compound	activation energy of diffusion (experimental) [kJ/mol]
Ni (polycrystal, for U, 1248 to 1348 K)	236.1